K2Fe2P8O24 (Ga2K2P8O24 type) was studied experimentally, and its unit cell equals a = 5.351 Å, b = 12.29 Å, c = 17.735 Å.
H(H2O)2Tc8Br13 was studied experimentally, and its unit cell equals a = 7.561 Å, b = 13.553 Å, c = 12.62 Å.
LiCrS2 (P-3m1, filled CdI2 type) was studied experimentally, and its unit cell equals a = 3.456 Å, c = 6.02 Å.
As measured, BeF2 (C8 (quartz type)) is found to have a unit cell of a = 4.73 Å, c = 5.19 Å.
As measured, C (P63/mmc, hexagonal diamond) is found to have a unit cell of a = 2.51 Å.
As measured, Na3Sc2(PO4)3 (R-3c, β, NASICON type) is found to have a unit cell of a = 8.928 Å, c = 22.276 Å.
Yb (Fm-3m, fcc) was studied experimentally, and its unit cell equals a = 5.468 Å.
As measured, KFe3(OH)6(SO4)2 (jarosite) is found to have a unit cell of a = 7.29 Å, c = 17.16 Å.
As measured, FeO (face-centred cubic) is found to have a unit cell of a = 4.282 Å.
As measured, Pb2MnTeO6 (ordered perovskite superstructure) is found to have a unit cell of a = 8.06 Å.
K2Cu3O(SO4)3 (fedotovite) was studied experimentally, and its unit cell equals a = 19.037 Å, b = 9.479 Å, c = 14.231 Å.
As measured, LiBeN (orthorhombic) is found to have a unit cell of a = 8.75 Å, b = 8.16 Å, c = 7.65 Å.